Experimental results

composition & method & resistivity [μΩ cm] \\
\hline
Au (ideal, residual resistivity subtracted, 250 K) & experiment & 1.83 \\
Sn (electrical conductivity, 473 K) & experiment & 21.6 \\
Ni0.7035Fe0.1479Cu0.1486 & experiment & 30 \\
Ir (temperature-dependent part, residual 0.10 uohm cm subtracted, 273 K) & experiment & 4.65 \\
CrN (cubic) & experiment & 640 \\
Au (high purity, given as conductivity, 300 K) & experiment & 2.35 \\
NbN0.75 (γ, distorted tetragonal) & experiment & 90 \\
C48Rb (stage 4 graphite intercalation compound, in the basal plane) & experiment & 5.26 \\
Cu0.7153Pd0.2847 (400 K) & experiment & 22.69 \\
NbSi2 (bulk material, depends strongly on preparation) & experiment & 24.5 \\
CoPt (commercial permanent-magnet alloy, 76.7 wt% Pt, 298 K) & experiment & 28 \\
Nb (273 K) & experiment & 13.9 \\